As measured, Ge0.30Se0.70 (amorphous) is found to have a density of 4.34 g/cm³.
As measured, ZrN (Fm-3m, rocksalt, X-ray density) is found to have a density of 7.3 g/cm³.
As measured, As2Te3 (monoclinic) is found to have a density of 6.25 g/cm³.
In (tetragonal (tI2), 298 K) was studied experimentally, and its density equals 7.31 g/cm³.
As measured, Pb8Zn3Cu(OH)16(SO4)4(H2O)4 (cuprocherokeeite, calculated from X-ray cell) is found to have a density of 5.032 g/cm³.
As measured, SiO2 (P21/c, baddeleyite-type) is found to have a density of 4.3 g/cm³.
CsAl(SO4)2(H2O)12 (cubic, 298 K) was studied experimentally, and its density equals 1.999 g/cm³.
AgGaGe3S8 (orthorhombic) was studied experimentally, and its density equals 3.4971 g/cm³.
As measured, Na7Ca(Al6Si6O24)(S5)Cl (bystrite, calculated from X-ray cell) is found to have a density of 2.412 g/cm³.
As measured, Na2HAsO4(H2O)7 (given as specific gravity) is found to have a density of 1.871 g/cm³.
As measured, Ag3AsS3 (C2/c, xanthoconite) is found to have a density of 5.53 g/cm³.
As measured, Ca2Al2SiO7 (P-421m, gehlenite, from X-ray cell) is found to have a density of 3.054 g/cm³.